Measured properties

## TbMnO3 (at onset of spiral Mn spin ordering)
Lab-measured results
ferroelectric Curie temperature: 28 K

## BaTiO3
Lab-measured results
ferroelectric Curie temperature: 393 K

## Bi4Ti3O12 (approximate)
Lab-measured results
ferroelectric Curie temperature: 948 K

## Ba0.96Sm0.02667TiO3 (ceramic)
Lab-measured results
ferroelectric Curie temperature: 353 K

## BiFeO3
Lab-measured results
ferroelectric Curie temperature: 1100 K

## K3Li2Nb5O15 (K2O:Li2O:Nb2O5 = 31:26:43 mol%)
Lab-measured results
ferroelectric Curie temperature: 813 K

## LiNbO3 (congruent composition)
Lab-measured results
ferroelectric Curie temperature: 1440 K

## TlGaSe2 (doped with 1% Fe)
Lab-measured results
ferroelectric Curie temperature: 105 K